- AlN: piezoelectric coefficient d31 (lab-measured) -2.8 pC/N
- ZnO (Li-doped, high resistivity, 800 C annealed): piezoelectric coefficient d31 (lab-measured) -5.4 pC/N